{"formula": "ZrScW2PO12 (polycrystal, orthorhombic, Pnca setting, along b, 303 to 873 K)", "source": "measured", "linear thermal expansion coefficient [10⁻⁶/K]": 1.36}
{"formula": "RbBr (Fm-3m, rock-salt, 270 K)", "source": "measured", "linear thermal expansion coefficient [10⁻⁶/K]": 36.98}
{"formula": "V (Im-3m, bcc)", "source": "measured", "linear thermal expansion coefficient [10⁻⁶/K]": 8.4}
{"formula": "W (Im-3m, bcc, 293 to 373 K)", "source": "measured", "linear thermal expansion coefficient [10⁻⁶/K]": 4.4}